Reported measurements

- LiAlPO4F (P-1, at 589 nm, amblygonite, least principal value): refractive index (experimental) 1.59
- HgS (at 694 nm, along c, 293 K): refractive index (experimental) 3.15
- ZrSiO4 (at 589 nm, zircon, greatest principal value): refractive index (experimental) 1.99
- Ga0.40In0.60P0.15As0.85 (F-43m, at 1650 nm, zincblende): refractive index (experimental) 3.49
- C (at 589.2 nm, diamond): refractive index (experimental) 2.4176
- LiNbO3 (along c): refractive index (experimental) 2.2
- CaMgSiO4 (Pnma, at 589 nm, monticellite, synthetic, least principal value): refractive index (experimental) 1.639
- SiO2 (P222, at 589 nm, low tridymite, greatest principal value): refractive index (experimental) 1.481
- CuInS2 (I-42d, at 10000 nm, roquesite, along c): refractive index (experimental) 2.5225
- NH4H2PO4 (at 577.9 nm, tetragonal, along c, 298 K): refractive index (experimental) 1.4792
- Na2CO3 (powder): refractive index (experimental) 1.535
- NaAlSi2O6 (at 589 nm, jadeite, greatest principal value): refractive index (experimental) 1.652
- (NPF2)4 (at 589 nm, least principal value): refractive index (experimental) 1.37
- Mn2O3 (at 589 nm): refractive index (experimental) 2.33
- KNbO3 (at 2000 nm, orthorhombic, greatest principal value): refractive index (experimental) 2.2149
- ZnSe (wavelength not stated; infrared window material): refractive index (experimental) 2.4
- Al2SiO4F2 (at 589 nm, topaz, natural colorless, light blue or light green stones, greatest principal value): refractive index (experimental) 1.617
- Na2SO4(H2O)10 (mirabilite): refractive index (experimental) 1.394
- Ca0.95Na0.05Al1.95Si2.05O8 (at 589 nm, anorthite, triclinic, least principal value): refractive index (experimental) 1.573
- Si3N4 (amorphous, film, at 413.2 nm, 298 K): refractive index (experimental) 2.066
- P2O5 (at 589 nm, M form, in the basal plane): refractive index (experimental) 1.469
- Rb (at 250 nm): refractive index (experimental) 1.03
- ZnSe (F-43m, at 529 nm, zincblende): refractive index (experimental) 2.66
- Be(OH)2 (P21, at 589 nm, clinobehoite, least principal value): refractive index (experimental) 1.539